Measured properties

## Cr2O3 ((001) face, for CO)
Experimental results
heat of adsorption: 28 kJ/mol